Reported measurements

compound	melting point (lab-measured) [°C]
MnAl2O4 (spinel)	1850
MoO3	801
Mg41Nd5	560
CeBr3	730
SnCl4	-32
Ni5Si2	1230
BeO (bromellite)	2580
HfB2 (P6/mmm, AlB2 type)	3380
Mn(ClO4)2(H2O)4	155
SrBeF4 (congruent)	954
W2B (I4/mcm, CuAl2 type, approximate)	2770
BeF2	555
NaBi(MoO4)2 (scheelite type)	840
PuPd3 (Pm-3m, Cu3Au type, congruent)	1500
Rb2CdCl4 (incongruent)	437
NH2OH(HCl) (solid)	151
U3Si2 (ε, tetragonal)	1660
ScF3 (Pm-3m, ReO3 type)	1550
Ir	2450
Br2 (solid)	-5.7
HgI2	250
KH	619
Li2SiO3	1180
AsI3	142